Experimental results

[experimental] CaCO3 (aragonite): unit cell = a = 4.96 Å, b = 7.97 Å, c = 5.74 Å
[experimental] Pr2(SO4)3(H2O)8 (monoclinic): unit cell = a = 18.47 Å, b = 6.88 Å, c = 13.72 Å
[experimental] SiO2 (low quartz (α quartz)): unit cell = a = 4.91 Å, c = 5.41 Å
[experimental] KH2PO4 (I-42d, tetragonal): unit cell = a = 7.45 Å, c = 6.97 Å
[experimental] GaAs (F-43m, zincblende, table headed low temperature): unit cell = a = 5.65 Å
[experimental] Mg3P2 (anti-Mn2O3 type): unit cell = a = 12.03 Å
[experimental] Na2Ti2Si2O9 (lorenzenite, natural crystal, possible trace La, Ce, Nd): unit cell = a = 8.7 Å, b = 5.23 Å, c = 14.48 Å
[experimental] RuTe2 (marcasite, 77 K): unit cell = a = 5.27 Å, b = 6.39 Å, c = 4.04 Å
[experimental] Se (hexagonal): unit cell = a = 4.36 Å, c = 4.96 Å
[experimental] Zn2Mn3O8 (cubic, P4(3)32 or P4(1)32): unit cell = a = 8.22 Å
[experimental] Li0.45CoO2 (R-3m): unit cell = a = 2.81 Å, c = 14.4 Å
[experimental] Na2CsC60 (powder, fcc, nominal composition, sample 1): unit cell = a = 14.13 Å
[experimental] Ag3CuS2 (I41/amd, jalpaite, tetragonal I4_1/amd): unit cell = a = 8.65 Å
[experimental] NdYbS3 (NdYbS3 type): unit cell = a = 12.54 Å, b = 9.44 Å, c = 3.85 Å
[experimental] TbAl3 (BaPb3 type): unit cell = a = 6.17 Å, c = 21.18 Å
[experimental] OsAl (Pm-3m, B2): unit cell = a = 3 Å
[experimental] CrOF4: unit cell = a = 12.3 Å, b = 5.4 Å, c = 7.3 Å
[experimental] UO (Fm-3m, rock salt, sample also contained U): unit cell = a = 4.93 Å
[experimental] TlSr2CaCu2O7 (P4/mmm, tetragonal): unit cell = a = 3.81 Å, c = 12.14 Å
[experimental] Ce2(SO4)3(H2O)8: unit cell = a = 9.93 Å, b = 9.52 Å, c = 17.33 Å
[experimental] MgO (powder, calcined from magnesium nitrate at 700 C): unit cell = a = 4.21 Å
[experimental] DyCo2B2 (I4/mmm, 298 K): unit cell = c = 9.31 Å
[experimental] CaAl2Si4O12(H2O)4 (laumontite, A2/m setting, unique axis c, gamma 112 deg): unit cell = a = 7.6 Å, b = 14.8 Å, c = 13.1 Å
[experimental] LaH2.78 (Fm-3m, BiF3 type): unit cell = a = 5.62 Å